- Si (amorphous, Tauc extrapolation, quadratic law, optical absorption, 298 K): optical gap (experimental) 1.26 eV
- Cs3Bi (approximate, 300 K): optical gap (experimental) 0.7 eV
- Ga2O3 (β, near-edge absorption, E parallel to [010], along [010]): optical gap (experimental) 4.85 eV
- Se (amorphous, photon energy where absorption coefficient is 100 cm-1, 298 K): optical gap (experimental) 1.75 eV